Q: What heat of fusion has been measured for NH3 (solid)?
A: 5.9 kJ/mol.

Q: What heat of fusion has been measured for LiClO4?
A: 29 kJ/mol.

Task: give the experimental result for Y.
Answer: heat of fusion 11 kJ/mol

Q: What heat of fusion has been measured for CsNO3?
A: 14 kJ/mol.

Q: What heat of fusion has been measured for LiCl?
A: 20 kJ/mol.

Q: What heat of fusion has been measured for AgCl (cubic)?
A: 13 kJ/mol.

Q: What heat of fusion has been measured for CsI?
A: 26 kJ/mol.

Q: What heat of fusion has been measured for Te?
A: 18 kJ/mol.

Task: give the experimental result for AgF2.
Answer: heat of fusion 18 kJ/mol

Task: give the experimental result for Ba.
Answer: heat of fusion 7.1 kJ/mol

Task: give the experimental result for Cu2O.
Answer: heat of fusion 66 kJ/mol

Q: What heat of fusion has been measured for Sb?
A: 20 kJ/mol.

Task: give the experimental result for BiBr3.
Answer: heat of fusion 22 kJ/mol

Task: give the experimental result for Na2TiO3.
Answer: heat of fusion 70 kJ/mol

Task: give the experimental result for Mg.
Answer: heat of fusion 8.4 kJ/mol

Q: What heat of fusion has been measured for BeBr2?
A: 9.8 kJ/mol.

Q: What heat of fusion has been measured for Pb?
A: 5.2 kJ/mol.

Q: What heat of fusion has been measured for Tl2S?
A: 12 kJ/mol.

Q: What heat of fusion has been measured for HNO3 (solid)?
A: 10 kJ/mol.

Q: What heat of fusion has been measured for La?
A: 6.2 kJ/mol.

Task: give the experimental result for KOH.
Answer: heat of fusion 8 kJ/mol

Q: What heat of fusion has been measured for Li2SiO3?
A: 28 kJ/mol.

Task: give the experimental result for H2O (ice).
Answer: heat of fusion 6 kJ/mol

Q: What heat of fusion has been measured for Pb?
A: 4.8 kJ/mol.